Indium trifluoride is known to have a band gap of about 8.2 eV. Eu3In2P4 exhibits a band gap of 0.5 eV.